Reported measurements

[experimental] BaSO4 (barite, 308 K): elastic constant C23 = 28 GPa